Experimental results

## Pd2SnCu (Pmmm, at 640 nm, cabriite, R2, polarised, natural mineral)
Measured results
reflectance: 63 %

## Ag (at 650 nm, polished surface)
Measured results
reflectance: 95 %

## Al (film, at 450 nm, standard technical mirror layer, fresh)
Measured results
reflectance: 89 %

## PdAsSe (at 589 nm, kalungaite, in air, natural mineral)
Measured results
reflectance: 47 %

## RhNiAs (P4/nmm, at 589 nm, zaccariniite, Cu2Sb type, R1, natural grain)
Measured results
reflectance: 54 %

## CoSbS (Pbca, at 580 nm, paracostibite, R2, natural mineral)
Measured results
reflectance: 49 %

## AgBiTe2 (at 580 nm, volynskite, R2, maximum for anisotropic grain)
Measured results
reflectance: 55 %

## PbTeCl2 (at 700 nm, kolarite, R1, minimum)
Measured results
reflectance: 29 %

## Ni2FeAs2 (at 540 nm, oregonite)
Measured results
reflectance: 48 %

## CaMnSiO4 (at 589 nm, glaucochroite, minimum of anisotropic reflectance)
Measured results
reflectance: 6.8 %

## Ag (at 385 nm)
Measured results
reflectance: 93 %

## Ta (Im-3m, at 650 nm, bcc, 298 K)
Measured results
reflectance: 46 %

## Cu2Pd3Se4 (P21/c, at 470 nm, jagueite, R2, in air)
Measured results
reflectance: 50 %

## Cu (at 10000 nm, polished surface)
Measured results
reflectance: 98 %

## Ta (at 700 nm, polished, near-normal incidence)
Measured results
reflectance: 56 %

## Cu9Ag5HgS8 (at 440 nm, balkanite, R2, polished section)
Measured results
reflectance: 31 %